Laboratory data

Q: What defect level above the valence band has been measured for Al0.15Ga0.85As (film, Fe-related hole trap, apparent activation energy, LPE, for Fe)?
A: 580 meV.

Q: What defect level above the valence band has been measured for InP (film, acceptor, p-type LPE layer, for Ce)?
A: 31 meV.

Q: What defect level above the valence band has been measured for GaN (acceptor, Ga site, low concentration, for Mg)?
A: 220 meV.

Q: What defect level above the valence band has been measured for ZnTe (acceptor, for Li)?
A: 60.5 meV.

Task: give the experimental result for SiC (acceptor, approximate activation energy, for Al).
Answer: defect level above the valence band 220 meV

Q: What defect level above the valence band has been measured for Cu2ZnSnS4 (acceptor, thermal activation energy, slightly Cu-poor Zn-rich, p-type, for Cu on Zn antisite)?
A: 130 meV.

Task: give the experimental result for GaN (film, 4e+17 carriers per cm³, acceptor, NA 3.5e19, ND 9.5e17 cm-3, for Mg).
Answer: defect level above the valence band 180 meV

Task: give the experimental result for ZnO (acceptor, Zn site, for Li).
Answer: defect level above the valence band 280 meV